Ni3Sn4 is a metal, with no band gap.

Ca2Sn exhibits a band gap of around 0.9 eV.

With a band gap of 4.5 eV, La2Sn2O7 is a wide-gap material.

Li2BaSnS4 exhibits a band gap of about 3.07 eV.